Measured properties

Q: What ferroelectric Curie temperature has been measured for Pb(Sc0.5Ta0.5)O3 (from permittivity maximum)?
A: 20 °C.

Task: give the experimental result for Pb(Zr0.52Ti0.48)O3 (ceramic).
Answer: ferroelectric Curie temperature 383.5 °C

Q: What ferroelectric Curie temperature has been measured for BaTiO3 (ceramic, Li-doped)?
A: 130 °C.

Q: What ferroelectric Curie temperature has been measured for Pb(Mg0.3Nb0.6Ti0.1)O3 (ceramic, relaxor)?
A: 40 °C.

Task: give the experimental result for LiTaO3.
Answer: ferroelectric Curie temperature 601 °C

Task: give the experimental result for Sr0.53Ba0.47Nb2O6 (ceramic, tungsten bronze, textured 92%, TGG).
Answer: ferroelectric Curie temperature 128 °C

Task: give the experimental result for LiTaO3 (high purity, second-order transition).
Answer: ferroelectric Curie temperature 618 °C

Task: give the experimental result for K0.5Na0.5NbO3.
Answer: ferroelectric Curie temperature 423 °C

Task: give the experimental result for PbTiO3 (approximate; tetragonal to cubic).
Answer: ferroelectric Curie temperature 490 °C

Task: give the experimental result for K0.8Na0.2NbO3 (tetragonal-cubic transition, at 10 kHz, along [011]).
Answer: ferroelectric Curie temperature 454 °C

Task: give the experimental result for Pb(Zn0.1667Nb0.3333Zr0.235Ti0.265)O3 (ceramic, perovskite, permittivity maximum at 1 kHz, diffuse transition, sintered at 900 C).
Answer: ferroelectric Curie temperature 256 °C

Task: give the experimental result for BaTiO3 (ceramic).
Answer: ferroelectric Curie temperature 115 °C

Q: What ferroelectric Curie temperature has been measured for K0.475Na0.475Sr0.05Nb0.95Ti0.05O3 (ceramic)?
A: 277 °C.

Task: give the experimental result for Sr2Nb2O7 (perovskite slab structure).
Answer: ferroelectric Curie temperature 1320 °C

Task: give the experimental result for Bi3Ti1.5W0.5O9 (Cmc21, powder, Aurivillius n = 2, A2_1am, direct transition to I4/mmm).
Answer: ferroelectric Curie temperature 735 °C

Q: What ferroelectric Curie temperature has been measured for PbTiO3 (perovskite, tetragonal ferroelectric below Tc)?
A: 493 °C.

Q: What ferroelectric Curie temperature has been measured for Pb0.91La0.09(Zr0.65Ti0.35)0.9775O3 (ceramic, from permittivity peak at 1 kHz)?
A: 86 °C.

Q: What ferroelectric Curie temperature has been measured for Pb2Bi4Ti5O18 (layer-structure oxide)?
A: 310 °C.

Q: What ferroelectric Curie temperature has been measured for BaTiO3 (ceramic, oxalate-process powder, sintered at 1300 C)?
A: 130 °C.

Task: give the experimental result for BaTiO3 (perovskite, tetragonal to cubic).
Answer: ferroelectric Curie temperature 117 °C

Q: What ferroelectric Curie temperature has been measured for BaTi0.97Ca0.03O3 (approximate, Ca on Ti site, nominal oxygen content)?
A: 60 °C.

Q: What ferroelectric Curie temperature has been measured for Ba5BiTi3Nb7O30?
A: 15 °C.

Task: give the experimental result for Ba0.5Pb0.5TiO3.
Answer: ferroelectric Curie temperature 330 °C

Task: give the experimental result for LiTaO3 (grown from stoichiometric melt).
Answer: ferroelectric Curie temperature 618 °C

Task: give the experimental result for PbTiO3 (tetragonal perovskite).
Answer: ferroelectric Curie temperature 495 °C

Task: give the experimental result for KNO2.
Answer: ferroelectric Curie temperature 47.4 °C

Task: give the experimental result for PbZr0.53Ti0.47O3 (ceramic).
Answer: ferroelectric Curie temperature 360 °C

Task: give the experimental result for Pb0.8Sn0.2Ti0.95Mn0.05O3 (ceramic, tetragonal perovskite, approximate, nominal composition).
Answer: ferroelectric Curie temperature 470 °C

Task: give the experimental result for PbBi2Nb2O9 (Aurivillius).
Answer: ferroelectric Curie temperature 520 °C

Q: What ferroelectric Curie temperature has been measured for PbNb2O6 (tungsten bronze)?
A: 575 °C.

Task: give the experimental result for La1.85Ce0.15Ti2O7 (ceramic, perovskite-layered, textured 71%, spark plasma sintered).
Answer: ferroelectric Curie temperature 1440 °C

Q: What ferroelectric Curie temperature has been measured for PbTiO3 (tetragonal, tetragonal to cubic)?
A: 490 °C.